{"formula": "Se (3d5/2, for Se)", "source": "measured", "core-level binding energy [eV]": 55.2}
{"formula": "MgAl2O4 (2p, for Al)", "source": "measured", "core-level binding energy [eV]": 75.65}
{"formula": "AlAs (monolayer, Al 2p, reacted layer from one Al monolayer on GaAs(110), for Al)", "source": "measured", "core-level binding energy [eV]": 74}
{"formula": "Mg (2s, relative to vacuum level (work function added), for Mg)", "source": "measured", "core-level binding energy [eV]": 92.25}
{"formula": "SnO2 (Sn 4d, for Sn)", "source": "measured", "core-level binding energy [eV]": 26.3}
{"formula": "GeO2 (powder, 3d, for Ge, 298 K)", "source": "measured", "core-level binding energy [eV]": 32.6}
{"formula": "Ta (4f7/2, for Ta)", "source": "measured", "core-level binding energy [eV]": 21.7}
{"formula": "Sr (3s1/2, for Sr)", "source": "measured", "core-level binding energy [eV]": 358}
{"formula": "Pd2Si (3d5/2, for Pd)", "source": "measured", "core-level binding energy [eV]": 336.8}
{"formula": "LiNi0.5Mn1.5O4 (powder, disordered spinel, 2p3/2, Mn4+ component, made at 800 C with microwave, for Mn)", "source": "measured", "core-level binding energy [eV]": 643.3}
{"formula": "Sm (5p, doublet unresolved, for Sm)", "source": "measured", "core-level binding energy [eV]": 21.3}
{"formula": "In (3p1/2, for In)", "source": "measured", "core-level binding energy [eV]": 703.1}
{"formula": "Pb2SiO4 (O 1s, non-bridging oxygen, orthosilicate composition, for O)", "source": "measured", "core-level binding energy [eV]": 530.8}
{"formula": "Mo2N (1s, for N)", "source": "measured", "core-level binding energy [eV]": 397.55}
{"formula": "GaN (film, Ga 3d, Ga-N component, n-type, for Ga)", "source": "measured", "core-level binding energy [eV]": 19.3}
{"formula": "Cu2ZnSnS4 (film, 2p3/2; grown by SILAR, for Cu)", "source": "measured", "core-level binding energy [eV]": 932.02}